Reported measurements

Experiments find that Ba3NiTa2O9 (ceramic, perovskite, microwave frequency) has a static permittivity of 23.
Experiments find that LiGaO2 (eps22, unclamped, along Y) has a static permittivity of 6.2.
Experiment gives Bi3TiNbO9 (298 K) a static permittivity of 100.
Experiment gives KCl (at 1 MHz, 298 K) a static permittivity of 4.8.
Experiments find that AlN (P63mc, wurtzite, clamped, in the basal plane) has a static permittivity of 7.8.
Experiment gives MgO (Fm-3m, periclase, microwave or radio frequency) a static permittivity of 9.8.
Experiments find that SiO (film, evaporated, depends on deposition conditions) has a static permittivity of 6.
Experiments find that SiO2 (amorphous, fused quartz, 50 Hz to 100 MHz, 293 to 423 K) has a static permittivity of 3.8.
Experiments find that Y3Fe5O12 (garnet, microwave substrate) has a static permittivity of 16.
Experiments find that Ba4.23Na1.77Nb9.77Ti0.23O30 (along c, 298 K) has a static permittivity of 45.
Experiments find that RbH2AsO4 (constant stress, along c) has a static permittivity of 27.
Experiment gives Ag3SbS3 (R3c, pyrargyrite, constant stress, in the basal plane) a static permittivity of 22.
Experiments find that KNO3 (orthorhombic, small-signal, along a, 298 K) has a static permittivity of 5.
Experiment gives Zn2SiO4 (ceramic, willemite, microwave frequency, sintered at 1280-1340 C) a static permittivity of 6.6.
Experiments find that SiO2 (quartz, x-cut transducer plate, along a) has a static permittivity of 4.6.
Experiments find that NdYBaZn0.45Cu0.55O5 (ceramic, microwave frequency (GHz)) has a static permittivity of 17.
Experiments find that La3Ga5.5Ta0.5O14 (langasite structure, disordered, component 11, along a, 298 K) has a static permittivity of 20.
Experiment gives MgFe2O4 (spinel, real part at 4.55 GHz) a static permittivity of 9.7.
Experiments find that BN (at 100 Hz, 283 K) has a static permittivity of 4.2.
Experiments find that Sm2BaCuO5 (ceramic, at 11.36 GHz) has a static permittivity of 20.
Experiments find that SiO2 has a static permittivity of 3.9.
Experiments find that Ba3La4Ti6O21 (ceramic, at microwave frequency) has a static permittivity of 63.
Experiment gives MgGa2O4 (1 kHz to 2 MHz, along [111]) a static permittivity of 12.
Experiments find that BeO (ceramic, 99% beryllia, at 25 GHz, 773 K) has a static permittivity of 6.3.